Laboratory data

Measurements on HoFeO3 (Pnma, shortest rare earth-O distance, for Ho-O) yield a bond length of 2.24 Å.
Measurements on BaTh(PO4)2 (brabantite, mean first-shell Th-O distance, for Th-O) yield a bond length of 2.5 Å.
Measurements on ErVO4 (I41/amd, for V-O) yield a bond length of 1.72 Å.
Measurements on ICl3 (terminal bond in planar I2Cl6 dimer, for I-Cl) yield a bond length of 2.39 Å.
By experiment, one obtains for KOsNCl4(H2O)2 (Cmc21, Cl(1) site, for Os-Cl) a bond length of 2.35 Å.
By experiment, one obtains for TlTe (I4/mcm, W5Si3 derivative, shortest Tl-Te, for Tl-Te) a bond length of 3.42 Å.
Measurements on FeCl2 (CdX2 type (layered), for Fe-Cl) yield a bond length of 2.483 Å.
Measurements on S (amorphous, for S-S) yield a bond length of 2.07 Å.
By experiment, one obtains for S (orthorhombic S8, for S-S) a bond length of 2.04 Å.
By experiment, one obtains for P (P2/c, Hittorf (violet), mean P-P distance, for P-P) a bond length of 2.203 Å.
By experiment, one obtains for Sr0.986Ba0.013Pb0.001SO4 (celestine, mean over sulphate tetrahedron, for S-O) a bond length of 1.474 Å.
Measurements on PdSe2 (Pbca, distorted pyrite-type orthorhombic, for Pd-Se) yield a bond length of 2.44 Å.
By experiment, one obtains for Na2MnF5 (equatorial F, shortest bond, first Mn site, for Mn-F) a bond length of 1.829 Å.
Measurements on GeO2 (cristobalite, tetrahedral metal coordination, for Ge-O) yield a bond length of 1.75 Å.
By experiment, one obtains for NaMnP (P4/nmm, Cu2Sb type, for Mn-Mn) a bond length of 2.89 Å.
By experiment, one obtains for Ce (Fm-3m, α, A1 (fcc), for Ce-Ce, 77 K) a bond length of 3.43 Å.
Measurements on XeF6 (Fm-3c, IV (cubic), basal F, tetramer, average, for Xe-F) yield a bond length of 1.86 Å.
By experiment, one obtains for Sr(BrO3)2(H2O) (C2/c, for O-H) a bond length of 0.939 Å.
Measurements on NaMnSb (P4/nmm, Cu2Sb type, for Na-Sb) yield a bond length of 3.26 Å.
By experiment, one obtains for Ar (solid, for Ar-Ar) a bond length of 3.7 Å.
By experiment, one obtains for ZnPo (F-43m, sphalerite (B3), for Zn-Po) a bond length of 2.732 Å.
By experiment, one obtains for IrAs3 (Im-3, skutterudite, longer edge of anion ring, for As-As, 298 K) a bond length of 2.54 Å.
By experiment, one obtains for K2ReOCl5 (bond trans to the multiply bonded O or N, for Re-Cl) a bond length of 2.47 Å.
Measurements on LiAlSiO4 (β-eucryptite, average apparent distance, for Li-O, 1040 K) yield a bond length of 2.06 Å.
Measurements on AuGa2 (Fm-3m, fluorite, for Au-Ga) yield a bond length of 2.62 Å.
By experiment, one obtains for CaMg(CO3)2 (R-3, dolomite, for Ca-O) a bond length of 2.3802 Å.
Measurements on TaF5 (mean of the 4 short bonds in MF6 octahedra, for Ta-F) yield a bond length of 1.77 Å.
By experiment, one obtains for Rh (polycrystal, foil, EXAFS reference, for Rh-Rh) a bond length of 2.68 Å.
Measurements on Sn5F6Br4 (mean over 4-coordinate Sn(II), for Sn-F) yield a bond length of 2.18 Å.
By experiment, one obtains for GeO2 (amorphous, for Ge-O, 80 K) a bond length of 1.732 Å.
Measurements on VOPO4 (α, one short bond of distorted octahedron, for V-O) yield a bond length of 1.58 Å.
By experiment, one obtains for Cs2Mo6S6 (P63/m, powder, Tl2Mo6Se6 type, within Mo3 triangle, for Mo-Mo) a bond length of 2.641 Å.